Measured properties

| composition | thermal conductivity [W/(m K)], experimental |
|---|---|
| AgCl (fcc, 291 K) | 1 |
| Pu (100 K) | 3.3 |
| Zn (pure, 373.15 K) | 110 |
| Be2C (cubic, 293 K) | 21 |
| BeO (ceramic, hot pressed, 1473 K) | 17 |
| YBa2Cu3O7 (melt-textured, along c, 110 K) | 3 |
| SiC (ceramic, typical technical grade) | 50 |
| Ba (200 K) | 19 |